Measured properties

Researchers measured Na0.8Ca0.2Al1.2Si2.8O8 (ceramic, plagioclase, microwave frequency, slow-cooled, sintered at 1100 C) and found that its static permittivity is 5.8. Researchers measured GaAs (unclamped) and found that its static permittivity is 12.5. Researchers measured AlN and found that its static permittivity is 8.6. When GdFeO3 (real part, at submillimetre wavelengths (100-1000 GHz), near AF-mode AFMR, along b, 300 K) is measured, the static permittivity is 23.5. When CaZrO3 (at microwave frequency) is measured, the static permittivity is 30. Researchers measured Ca(Fe0.5Nb0.5)O3 (ceramic, perovskite, microwave frequency) and found that its static permittivity is 40. When BN (pyrolytic, in the basal plane) is measured, the static permittivity is 5.12. When Cd0.9Zn0.1Te (300 K) is measured, the static permittivity is 10. When Hf0.5Zr0.5O2 (film, mixed orthorhombic/tetragonal, 10 nm ALD film, oxygen-rich (10 s ozone dose), 1 kHz, zero bias, 298 K) is measured, the static permittivity is 36. Researchers measured Na0.5K0.5NbO3 (ceramic, piezoelectric ceramic, constant stress) and found that its static permittivity is 496. When TlI (cubic, at 10 kHz, 293 K) is measured, the static permittivity is 29.6. When Ca2Zn4Ti16O38 (ceramic, at 6.7 GHz) is measured, the static permittivity is 48.4.